Q: What hole mobility has been measured for Cu2O (film, 3e+15 carriers per cm³, as-grown polycrystalline film on quartz, Hall, 298 K)?
A: 10 cm²/(V s).

Q: What hole mobility has been measured for Hg0.6Cd0.4Te (p-type, lightly doped, approximate, 170 K)?
A: 200 cm²/(V s).

Q: What hole mobility has been measured for Cr2O3 (R-3c, ceramic, 873 K)?
A: 0.76 cm²/(V s).

Task: give the experimental result for CdTe (300 K).
Answer: hole mobility 80 cm²/(V s)

Task: give the experimental result for Si (Fd-3m, 1e+14 carriers per cm³, diamond, p-type, Hall).
Answer: hole mobility 430 cm²/(V s)

Task: give the experimental result for HgTe (90 to 120 K).
Answer: hole mobility 700 cm²/(V s)

Task: give the experimental result for RhSb3 (Im-3, skutterudite, p-type, approximate value, 298 K).
Answer: hole mobility 8000 cm²/(V s)

Q: What hole mobility has been measured for InP (Zn-implanted p-type layer, annealed 700 C, sheet hole concentration 2.0e14 cm-2, Hall)?
A: 51 cm²/(V s).

Q: What hole mobility has been measured for Cu2O (p-type, layer formed by oxidation at 1000 C)?
A: 90 cm²/(V s).

Q: What hole mobility has been measured for GaAs (F-43m, zincblende, intrinsic material, 300 K)?
A: 400 cm²/(V s).

Q: What hole mobility has been measured for Ge2Sb2Te5 (film, 1e+20 carriers per cm³, fcc, approximate, 300 K)?
A: 1 cm²/(V s).

Q: What hole mobility has been measured for ZnSe (peak value, 77 K)?
A: 596 cm²/(V s).

Q: What hole mobility has been measured for HgSe (F-43m, sphalerite, approximate, 298 K)?
A: 1.5 cm²/(V s).

Q: What hole mobility has been measured for Sb2Te3 (film, 3.6e+19 carriers per cm³, 61.2% Te, deposited at 220 C, Hall)?
A: 174.3 cm²/(V s).

Q: What hole mobility has been measured for GaP (298 K)?
A: 120 cm²/(V s).

Task: give the experimental result for SiC (P63mc, 6H, varies with doping density, 300 K).
Answer: hole mobility 90 cm²/(V s)

Q: What hole mobility has been measured for AlN (wurtzite, drift, 300 K)?
A: 14 cm²/(V s).

Q: What hole mobility has been measured for GaAs (film, 4.5e+15 carriers per cm³, p-type, unintentionally doped, (111) epitaxial on Verneuil spinel, Hall)?
A: 316 cm²/(V s).

Q: What hole mobility has been measured for GaAs (film, 5.4e+15 carriers per cm³, p-type, not intentionally doped, Hall, 300 K)?
A: 400 cm²/(V s).

Task: give the experimental result for GaAs (film, 4.6e+14 carriers per cm³, p-type LPE layer, 27 um thick, before Cu diffusion, Hall, 300 K).
Answer: hole mobility 401 cm²/(V s)

Q: What hole mobility has been measured for CuScO2?
A: 0.2 cm²/(V s).

Task: give the experimental result for GaSb (film, 5e+16 carriers per cm³, p-type, epitaxial MBE film on GaAs, 300 K).
Answer: hole mobility 670 cm²/(V s)

Task: give the experimental result for GaAs (dopant concentration 1e16 cm-3, drift, 300 K).
Answer: hole mobility 310 cm²/(V s)

Task: give the experimental result for ZnO (film, 1.9e+17 carriers per cm³, p-type, Sb-doped, on sapphire).
Answer: hole mobility 7.7 cm²/(V s)